Experimental results

composition	resistivity (lab-measured) [μΩ cm]
Cu0.4802Ni0.5198 (400 K)	50
Ta (Im-3m, bcc, 298 K)	13
Zn (ideal, residual resistivity subtracted, 150 K)	2.7
Cu0.8076Mn0.1257Al0.0667 (composition converted from wt%)	45
Fe (Im-3m, bcc, 293 K)	9.7
LaB6 (Al-flux grown, 298 K)	17
Sc (residual resistivity subtracted, 295 K)	47
Cu0.990P0.010 (293 K)	8.4
V (Im-3m, bcc, 283 K)	20
TiSi2 (298 K)	20
Sb (trigonal, along c, 298 K)	36
Ho (polycrystal, residual resistivity subtracted, 80 K)	31
Ti (ideal resistivity, 150 K)	17
MoB2 (P6/mmm, AlB2 type)	45
Yb (298 K)	28
Nb (273 K)	14